Reported measurements

Measurements on Y (sublimation enthalpy at 298 K, 298 K) yield a cohesive energy of 425 kJ/mol.
By experiment, one obtains for Ni (enthalpy of atomization) a cohesive energy of 430 kJ/mol.
Measurements on V (sublimation enthalpy at 298.15 K, 298 K) yield a cohesive energy of 515 kJ/mol.
By experiment, one obtains for Ce (atomisation enthalpy at 298 K, from standard state, 298 K) a cohesive energy of 423 kJ/mol.
Measurements on Eu (0 K) yield a cohesive energy of 179 kJ/mol.
By experiment, one obtains for SiO2 (enthalpy of atomisation at 298.15 K, 298.15 K) a cohesive energy of 1860 kJ/mol.
Measurements on Os (standard enthalpy of atomization) yield a cohesive energy of 787 kJ/mol.
Measurements on V (atomization enthalpy at 25 C, 298 K) yield a cohesive energy of 514 kJ/mol.
By experiment, one obtains for Ga (standard sublimation enthalpy to atoms) a cohesive energy of 277 kJ/mol.
By experiment, one obtains for Mg (sublimation enthalpy at 298 K, 298 K) a cohesive energy of 147 kJ/mol.
By experiment, one obtains for Th (α, sublimation enthalpy at 298 K, 298 K) a cohesive energy of 597 kJ/mol.
By experiment, one obtains for Ba (standard enthalpy of atomisation from standard state, not 0 K) a cohesive energy of 178 kJ/mol.
Measurements on C (Fd-3m, diamond, enthalpy of atomization) yield a cohesive energy of 713 kJ/mol.
By experiment, one obtains for C (sublimation enthalpy to atoms) a cohesive energy of 717 kJ/mol.
Measurements on Ni (heat of atomization at 298 K, 298 K) yield a cohesive energy of 430 kJ/mol.
By experiment, one obtains for Cd (enthalpy of atomisation at 298 K, not 0 K, 298 K) a cohesive energy of 112 kJ/mol.